In the laboratory, Ba0.6Na0.4Fe2As2 shows a superconducting temperature of 34 K.